Experiment gives CeVO4 (I41/amd, wakefieldite, zircon type, natural mineral with small Pb content) a unit cell of a = 7.35 Å, c = 6.49 Å.

Experiments find that Np (Im-3m, γ, bcc, phase stable above 576 C) has a unit cell of a = 3.52 Å.

Experiments find that Zr0.8Fe2.3 (P63/mmc, C36) has a unit cell of a = 4.96 Å, c = 16.15 Å.

Experiments find that Al4NiY (orthorhombic) has a unit cell of a = 4.08 Å, c = 6.62 Å.

Experiment gives Tl1.64Ba2Ca1.87Cu3.11O10 (tetragonal, unspecified oxygen excess delta) a unit cell of a = 3.82 Å, c = 36.26 Å.

Experiments find that (NH4)2Ni2(SO4)3 (P213, langbeinite) has a unit cell of a = 9.9 Å.

Experiments find that NdFe10SiC0.5 (I41/amd, BaCd11 type) has a unit cell of a = 10.08 Å, c = 6.53 Å.

Experiments find that Ca5(PO4)3F (apatite) has a unit cell of a = 9.35 Å, c = 6.87 Å.

Experiment gives NH4H2PO4 (I-42d, paraelectric, KH2PO4 type, 298 K) a unit cell of a = 7.5 Å.

Experiments find that PbFe12O19 (β, hexagonal) has a unit cell of a = 5.88 Å, c = 23.02 Å.

Experiments find that UAl8Fe4 (I4/mmm, ThMn12 type) has a unit cell of a = 8.75 Å.

Experiments find that CaGa2 (P6/mmm, AlB2 type) has a unit cell of a = 4.32 Å, c = 4.32 Å.